Laboratory data

- Na3CuF6 (cryolite type): monoclinic angle β (lab-measured) 90 °
- K2Te(S2O3)2 (monoclinic): monoclinic angle β (lab-measured) 91 °
- Sr9Fe(PO4)7 (powder, whitlockite-related): monoclinic angle β (lab-measured) 113 °
- K0.92Na0.08AlSi3O8 (low-temperature monoclinic alkali feldspar, natural sample): monoclinic angle β (lab-measured) 116 °
- Ca(NH2BH3)2: monoclinic angle β (lab-measured) 93 °
- NaFe(SO4)2(H2O)6 (amarillite): monoclinic angle β (lab-measured) 96 °
- HfS3 (ZrSe3 type, variant A): monoclinic angle β (lab-measured) 97 °
- Al13Co4 (monoclinic): monoclinic angle β (lab-measured) 108 °
- Mg2Si2O6 (clinoenstatite, natural, from enstatite achondrite): monoclinic angle β (lab-measured) 108 °
- Rb4(UO2)(CO3)3: monoclinic angle β (lab-measured) 94 °
- PbSeO3 (molybdomenite): monoclinic angle β (lab-measured) 113 °
- CuO (tenorite, monoclinic): monoclinic angle β (lab-measured) 99 °